Ce3PtIn11 (P4/mmm, likely coexists with superconductivity below 0.32 K) by measurement -> magnetic order antiferromagnetic
Fe2O3 (R-3c, hematite (α), below 260 K; weakly ferromagnetic at room temperature) by measurement -> magnetic order antiferromagnetic